Ba (cI2) | experimental | unit cell a = 5.025 Å
NaF (Fm-3m, rocksalt) | experimental | unit cell a = 4.623 Å
ZnFeF5(H2O)2 (inverse weberite, 300 K) | experimental | unit cell a = 7.475 Å, b = 10.766 Å, c = 6.594 Å
ZrP (β, TiP type, hexagonal) | experimental | unit cell a = 3.684 Å, c = 12.554 Å
SrCd11 (body-centred tetragonal) | experimental | unit cell a = 12.02 Å, c = 7.69 Å
SnBr2 (P63/m, hexagonal) | experimental | unit cell a = 12.282 Å, c = 4.357 Å
CaAl2SiO6 (Ca-Tschermaks (clinopyroxene)) | experimental | unit cell a = 9.609 Å, b = 8.652 Å, c = 5.274 Å
TaSe3 (monoclinic) | experimental | unit cell a = 10.402 Å, b = 3.495 Å, c = 9.829 Å